Reported measurements

Si (n-type Si, approximate, silicide formed by heat treatment of Pt, with PtSi) was studied experimentally, and its Schottky barrier for electrons equals 0.85 eV.
As measured, SiO2 (amorphous, film, SiO2 electron affinity taken as 0.9 eV, with Mg) is found to have a Schottky barrier for electrons of 2.45 eV.